Measured properties

Ba0.917Ca0.083TiO3 (ceramic, tetragonal perovskite, poled, free (constant stress), perpendicular to poling axis) was studied experimentally, and its static permittivity equals 1300.
Ta2O5 (film, anodized film) was studied experimentally, and its static permittivity equals 28.
CdSe (P63mc, wurtzite, along c) was studied experimentally, and its static permittivity equals 9.25.
As measured, MgO (ceramic, 300 K) is found to have a static permittivity of 8.9.
Ag3AsS3 (R3c, proustite, constant strain (clamped), in the basal plane) was studied experimentally, and its static permittivity equals 20.2.
As measured, Ba4Nd8.333EuTi18O54 (ceramic, at microwave frequencies) is found to have a static permittivity of 82.6.
As measured, SiO2 (quartz, in the basal plane, 773 K) is found to have a static permittivity of 4.5.
As measured, NH4H2PO4 (tetragonal, in the basal plane, 298 K) is found to have a static permittivity of 56.
Sr4K2Nb10O30 (along c, 298 K) was studied experimentally, and its static permittivity equals 400.
Ba4(La0.18Sm0.7Bi0.12)9.333Ti18O54 (ceramic, tungsten bronze type, microwave frequency) was studied experimentally, and its static permittivity equals 105.
Ba0.777Pb0.090Ca0.133TiO3 (ceramic, tetragonal perovskite, poled, clamped (constant strain), parallel to poling axis) was studied experimentally, and its static permittivity equals 395.
Sr2TiO4 (ceramic, microwave frequency) was studied experimentally, and its static permittivity equals 37.
CsBr (300 K) was studied experimentally, and its static permittivity equals 6.68.
As measured, CdS (hexagonal (6mm), clamped, along c) is found to have a static permittivity of 9.53.
As measured, KH2AsO4 (constant stress, in the basal plane) is found to have a static permittivity of 53.7.
CaCO3 (R-3c, calcite, along c) was studied experimentally, and its static permittivity equals 8.02.
Ca0.65La0.35Ti0.65Ga0.35O3 (ceramic, microwave frequency) was studied experimentally, and its static permittivity equals 47.
LiNbO3 (film, <0001> textured polycrystalline film, 0.37 um, sputtered in Ar, along c, 293 K) was studied experimentally, and its static permittivity equals 28.
InP was studied experimentally, and its static permittivity equals 12.38.
As measured, SiO2 (quartz, constant strain, along c) is found to have a static permittivity of 4.68.
SrTiO3 (along polar axis, 10 K) was studied experimentally, and its static permittivity equals 22500.
PbYb0.3Nb0.3Ti0.4O3 (film, perovskite, epitaxial (001) film, along [001]) was studied experimentally, and its static permittivity equals 1000.
Ba3ZnTa2O9 (ceramic, microwave frequency) was studied experimentally, and its static permittivity equals 28.
GaN was studied experimentally, and its static permittivity equals 11.
SiO2 (quartz, microwave frequency, in the basal plane) was studied experimentally, and its static permittivity equals 4.443.
Ba0.917Ca0.083TiO3 (ceramic, poled, perpendicular to poling axis, clamped (constant strain), low signal, 298 K) was studied experimentally, and its static permittivity equals 1000.
KAlSi2O6 (leucite, at 1 MHz) was studied experimentally, and its static permittivity equals 6.8.
As measured, LiNbO3 (along a) is found to have a static permittivity of 85.2.
As measured, CaZrO3 (Pnma, ceramic, orthorhombic perovskite, microwave frequency) is found to have a static permittivity of 35.
As measured, Si (low-frequency) is found to have a static permittivity of 11.9.
As measured, K0.5Na0.5NbO3 (ceramic, hot pressed, 99.78% dense) is found to have a static permittivity of 470.
As measured, Nd2O3 (amorphous, film, thick film) is found to have a static permittivity of 13.2.